In0.79Ga0.21As0.46P0.54 (film, n-type absorber layer in solar cell, grown at 550 C; composition estimated from XRD and EL peak, electroluminescence) was studied experimentally, and its band gap equals 1.04 eV. La2Ti2O7 (monoclinic perovskite) was studied experimentally, and its band gap equals 3.8 eV. Se was studied experimentally, and its band gap equals 1.9 eV. As measured, ReSi2 is found to have a band gap of 0.13 eV. HgS (cinnabar (trigonal), direct) was studied experimentally, and its band gap equals 2.1 eV. As measured, AlN (film, direct, epitaxial on (0001) sapphire, optical absorption, 298 K) is found to have a band gap of 6.2 eV. As measured, SiC (β, cubic, indirect) is found to have a band gap of 2.2 eV. ZnCaOS (hexagonal) was studied experimentally, and its band gap equals 3.7 eV. As measured, ZnSe (bulk) is found to have a band gap of 2.8 eV. CuGaS2 (I-42d, chalcopyrite, 77 K) was studied experimentally, and its band gap equals 2.5 eV. AgPbBiTe3 (cubic) was studied experimentally, and its band gap equals 0.28 eV. CdS (wurtzite, zincblende, direct, 300 K) was studied experimentally, and its band gap equals 2.42 eV. As measured, MnO (approximate, indirect B to Gamma excitation) is found to have a band gap of 4.1 eV. GaTe (monoclinic) was studied experimentally, and its band gap equals 1.7 eV. Bi2Te3 (298 K) was studied experimentally, and its band gap equals 0.14 eV. As measured, GaSb (zincblende, direct, 300 K) is found to have a band gap of 0.68 eV. As measured, InSb (F-43m, zincblende, conduction-band minimum at Gamma, 298 K) is found to have a band gap of 0.17 eV. As measured, SiC (F-43m, 3C, 298 K) is found to have a band gap of 2.36 eV. As measured, La2NiO4 (K2NiF4 type) is found to have a band gap of 4.0 eV. As measured, ZnSiAs2 (I-42d, chalcopyrite, pseudodirect, undoped, 300 K) is found to have a band gap of 1.74 eV. As measured, CsZnLaTe3 (orthorhombic, approximate) is found to have a band gap of 2.12 eV. As measured, HgI2 (red, inferred from onset of continuous interband absorption, E parallel to c, optical absorption, 4.2 K) is found to have a band gap of 2.37 eV. Mg2Sn (Fm-3m, antifluorite, 0 K) was studied experimentally, and its band gap equals 0.36 eV. As measured, AlSb (indirect, 300 K) is found to have a band gap of 1.6 eV. As measured, InP0.577Sb0.423 (photoluminescence and absorption) is found to have a band gap of 0.45 eV. GaP (F-43m, zincblende, 300 K) was studied experimentally, and its band gap equals 2.25 eV. Al2O3 was studied experimentally, and its band gap equals 8.0 eV. As measured, P (polycrystal, black phosphorus, orthorhombic, approximate, p-type) is found to have a band gap of 0.35 eV. As measured, GaP (indirect, 300 K) is found to have a band gap of 2.28 eV. ZnO (direct, optical) was studied experimentally, and its band gap equals 3.4 eV. As measured, CaS (cubic, indirect, optical absorption) is found to have a band gap of 4.52 eV. As measured, Al2O3 (film, plasma-anodized, annealed, internal photoemission) is found to have a band gap of 5.1 eV.